Experimental results

[measured] NiFe2O4 (Fd-3m, inverse spinel, 298 K): unit cell = a = 8.337 Å
[measured] Li10.5Si1.2Sn0.3P1.5S12 (tetragonal): unit cell = a = 8.692 Å, c = 12.617 Å